E_g(Tl2Ge2Se5) = 2.0 eV.

The band gap in TlPbI3 amounts to 2.3 eV.